The forbidden gap of SrPdGe₃ is 0 eV, as it is metallic. The forbidden gap of Y₂PdGe₃ is 0 eV, as it is metallic.